Measured properties

Experiments find that VN (fcc) has a unit cell of a = 4.13 Å.

Experiment gives YBa2Cu3O6.74 (powder, orthorhombic, 298 K) a unit cell of a = 3.818 Å, b = 3.889 Å, c = 11.668 Å.